Values from experiment

Researchers measured LaMnO3 (A-type, ferromagnetic sheets coupled antiferromagnetically, along c) and found that its magnetic order is antiferromagnetic. When Dy3Al5O12 (noncollinear, six-sublattice) is measured, the magnetic order is antiferromagnetic. Researchers measured NaMnSb (P4/nmm, PbFCl type) and found that its magnetic order is antiferromagnetic. When CuFe2O4 (Fd-3m, spinel, inverse spinel) is measured, the magnetic order is ferrimagnetic. Researchers measured PrCrO3 (orthorhombic) and found that its magnetic order is antiferromagnetic. Researchers measured Fe0.52Rh0.48 (polycrystal, 4.2 K) and found that its magnetic order is ferromagnetic. When Fe3Sn2 is measured, the magnetic order is ferromagnetic. Researchers measured Rb2CrCl4 and found that its magnetic order is ferromagnetic. When FeCl2 (hexagonal magnetic-ion lattice) is measured, the magnetic order is antiferromagnetic. Researchers measured FePS3 (Ising-type, bulk to monolayer) and found that its magnetic order is antiferromagnetic. When CaMnO3 (orthorhombic perovskite, G-type) is measured, the magnetic order is antiferromagnetic. Researchers measured SmNiO3 (orthorhombic perovskite) and found that its magnetic order is antiferromagnetic. Researchers measured CeRu2Ge2 (I4/mmm, ThCr2Si2 type, along c) and found that its magnetic order is ferromagnetic. Researchers measured LiZn0.5Mn1.5O4 (powder, spinel) and found that its magnetic order is ferromagnetic. Researchers measured Fe4N (γ', fcc) and found that its magnetic order is ferromagnetic. When UMn2Si2 (I4/mmm, ThCr2Si2 type, Mn moments order) is measured, the magnetic order is ferromagnetic. When Ni50Mn25In25 (parent phase) is measured, the magnetic order is ferromagnetic. Researchers measured NiPtF6 and found that its magnetic order is ferromagnetic. Researchers measured Zn0.984Co0.016O (film, epitaxial PLD film on (0001) sapphire) and found that its magnetic order is ferromagnetic. When RbFe(MoO4)2 (P-3, 120 degree spin order, easy-plane) is measured, the magnetic order is antiferromagnetic. Researchers measured ErFeO3 (canted (weak ferromagnet), 4.2 K) and found that its magnetic order is antiferromagnetic. When FeBO3 (R-3c, calcite type, canted, weak ferromagnet) is measured, the magnetic order is antiferromagnetic. Researchers measured Fe7S8 (monoclinic) and found that its magnetic order is ferrimagnetic. When NaMnF3 (perovskite, G-type, canted, weak ferromagnetism) is measured, the magnetic order is antiferromagnetic. Researchers measured MnSe and found that its magnetic order is antiferromagnetic. When GdNiIn (Fe2P type) is measured, the magnetic order is ferromagnetic. When Cs3Cu2Cl7(H2O)2 is measured, the magnetic order is antiferromagnetic. Researchers measured MgFe2O4 (magnesioferrite) and found that its magnetic order is ferrimagnetic. Researchers measured BiFeO3 (R3c, rhombohedral R3c, modulated order) and found that its magnetic order is antiferromagnetic. Researchers measured TbTiO3 (non-collinear) and found that its magnetic order is ferrimagnetic. When Mn (γ, metastable phase, commensurate) is measured, the magnetic order is antiferromagnetic. When BiCoO3 (C-type) is measured, the magnetic order is antiferromagnetic.